Laboratory data

[measured] Ti2GeC (P63/mmc, H-phase): unit cell = a = 3.079 Å, c = 12.93 Å
[measured] Gd2Co14BH3.1 (P42/mnm, tetragonal, 298 K): unit cell = a = 8.66 Å, c = 11.83 Å